Gap
- La₃InO: 0 eV
- La₄Bi₃: 0 eV